Measurements on HgBr2 yield a band gap of 3.6 eV.
Measurements on CdS (bulk (large) crystals) yield a band gap of 2.4 eV.
By experiment, one obtains for ZnBi2O6 (P42/mnm, trirutile) a band gap of 1.53 eV.
Measurements on GaAs (p-type, from I-V curves on (110) surface, scanning tunneling spectroscopy) yield a band gap of 1.5 eV.
By experiment, one obtains for Si0.22Ge0.78 (indirect, unstrained, 300 K) a band gap of 0.87 eV.
By experiment, one obtains for AlN (P63mc, wurtzite, 300 K) a band gap of 5.9 eV.
Measurements on K2EuSiSe5 (monoclinic) yield a band gap of 2.0 eV.
By experiment, one obtains for SiC (α) a band gap of 2.8 eV.
Measurements on Bi2Te3 (298 K) yield a band gap of 0.13 eV.
By experiment, one obtains for GaAs0.08Sb0.92 (polycrystal, photoconductivity, 210 K) a band gap of 0.68 eV.
By experiment, one obtains for CdS (hexagonal (greenockite), direct) a band gap of 2.42 eV.
By experiment, one obtains for Zn0.94Ge0.94Ga0.12N2 (film, 20 nm film, cation disorder probable, XPS energy-loss onset) a band gap of 3.1 eV.
Measurements on Bi2S3 (approximate value) yield a band gap of 1.2 eV.
By experiment, one obtains for InN (P63mc, wurtzite, 298 K) a band gap of 0.75 eV.
By experiment, one obtains for Cu2ZnSiSe4 (Pmn21, wurtz-stannite, indirect, E perpendicular to c, extrapolated to 0 K, 0 K) a band gap of 2.15 eV.
Measurements on CuGa5S4Se4 (film, spray pyrolysis) yield a band gap of 1.6 eV.
Measurements on Te yield a band gap of 0.3 eV.
By experiment, one obtains for SiC (α (hexagonal)) a band gap of 2.9 eV.
By experiment, one obtains for C (Fd-3m, diamond, minimum gap) a band gap of 5.48 eV.
Measurements on CdP4 (polycrystal, monoclinic, thermal gap from electrical measurements, resistivity and Hall constant) yield a band gap of 1.15 eV.
By experiment, one obtains for LaMnO3 (perovskite) a band gap of 1.8 eV.
Measurements on ZnS (intrinsic) yield a band gap of 3.81 eV.
By experiment, one obtains for SiC (hexagonal α, indirect) a band gap of 3.0 eV.
By experiment, one obtains for GaP (F-43m, zincblende, indirect, 300 K) a band gap of 2.2 eV.